Reported measurements

By experiment, one obtains for W (approximate, 293 K) a resistivity of 5.5 μΩ cm.

By experiment, one obtains for In (electrical conductivity) a resistivity of 8.4 μΩ cm.

Measurements on HfB2 (hexagonal, 298 K) yield a resistivity of 8.8 μΩ cm.

Measurements on C48K (stage 4, along c) yield a resistivity of 40000 μΩ cm.

Measurements on Fe3O4 (conductivity, above Verwey transition, 298 K) yield a resistivity of 4000 μΩ cm.

By experiment, one obtains for Cu (polycrystal, annealed, oxygen-free high-conductivity copper) a resistivity of 1.7 μΩ cm.

Measurements on Sc (α, along a, 298 K) yield a resistivity of 71 μΩ cm.

By experiment, one obtains for Pb (technically pure, 293 K) a resistivity of 20.8 μΩ cm.

Measurements on Sm (298 K) yield a resistivity of 94 μΩ cm.

Measurements on Ce (fcc) yield a resistivity of 76.9 μΩ cm.

Measurements on Tb (polycrystal, 273.2 K) yield a resistivity of 113 μΩ cm.

Measurements on Ir (773 K) yield a resistivity of 15.1 μΩ cm.

By experiment, one obtains for Ce (β (hexagonal), 290 to 300 K) a resistivity of 82.8 μΩ cm.

Measurements on TaC (Fm-3m, NaCl type) yield a resistivity of 30 μΩ cm.

Measurements on Os (polycrystal, 1473.2 K) yield a resistivity of 46 μΩ cm.

By experiment, one obtains for Pb (vacuum-melted, purity above 99.998%, 273 K) a resistivity of 19.28 μΩ cm.

By experiment, one obtains for Tc (polycrystal, 973.2 K) a resistivity of 51 μΩ cm.

By experiment, one obtains for HfN a resistivity of 28 μΩ cm.

By experiment, one obtains for MoSi2 (film, co-sputtered, on n+ polysilicon, 300 K) a resistivity of 100 μΩ cm.

Measurements on Ag (printed as electrical conductivity, 293 K) yield a resistivity of 1.63 μΩ cm.

Measurements on Ag0.899Pd0.101 (90 wt% Ag, 293 K) yield a resistivity of 5.94 μΩ cm.

By experiment, one obtains for C16AsF5 (conductivity, second-stage graphite intercalation compound, in the basal plane, 300 K) a resistivity of 1.72 μΩ cm.

By experiment, one obtains for TaC0.99 (298 K) a resistivity of 22 μΩ cm.

By experiment, one obtains for MoSi2 (along [110], 293 K) a resistivity of 16.9 μΩ cm.

Measurements on Pd (bulk value) yield a resistivity of 11 μΩ cm.

Measurements on U (polycrystal, residual resistivity subtracted, 80 K) yield a resistivity of 7.4 μΩ cm.

Measurements on W (298 K) yield a resistivity of 5.53 μΩ cm.

By experiment, one obtains for Cu0.796Pd0.204 (polycrystal, 400 K) a resistivity of 17.78 μΩ cm.

Measurements on Cr5B3 (298 K) yield a resistivity of 49 μΩ cm.

By experiment, one obtains for Mg (polycrystal, 500 K) a resistivity of 7.86 μΩ cm.

Measurements on Nb (Im-3m, bcc) yield a resistivity of 13.9 μΩ cm.

By experiment, one obtains for Ni0.732Fe0.118Cu0.131Mo0.019 a resistivity of 56 μΩ cm.